Laboratory data

Q: What monoclinic angle β has been measured for AgPb46As26Sb23S120 (polloneite, monoclinic)?
A: 90.01 °.

Q: What monoclinic angle β has been measured for V(PO3)3 (C form)?
A: 97.94 °.

Task: give the experimental result for CaZn2(PO4)2(H2O)2 (parascholzite).
Answer: monoclinic angle β 106 °

Task: give the experimental result for Ca4MgAl4(PO4)6(OH)4(H2O)12 (montgomeryite).
Answer: monoclinic angle β 91.55 °

Q: What monoclinic angle β has been measured for Na2Mg5(PO4)4(H2O)7 (bakhchisaraitsevite)?
A: 102.01 °.

Q: What monoclinic angle β has been measured for BaMn8O16 (hollandite)?
A: 91.03 °.

Task: give the experimental result for Cr(PO3)3 (C form).
Answer: monoclinic angle β 98.12 °

Q: What monoclinic angle β has been measured for NbF5 (monoclinic)?
A: 96.1 °.